- S (α, 293 K): density (experimental) 2070 kg/m³
- Mo (1400 K): density (experimental) 10000 kg/m³